TaC (cubic) | lab-measured | melting point 3825 °C
ZrO2 (ceramic, approximate, technical ceramic) | lab-measured | melting point 2700 °C
La3Te4 (I-43d, Th3P4 type) | lab-measured | melting point 1525 °C
H2 (solid) | lab-measured | melting point -259.36 °C
Ar (solid, triple point) | lab-measured | melting point -189.37 °C
RbPb3.5Bi11.4Se20 (congruent) | lab-measured | melting point 667 °C
Cr(NO3)3(H2O)9 (monoclinic) | lab-measured | melting point 66.3 °C
UAl2 | lab-measured | melting point 1587 °C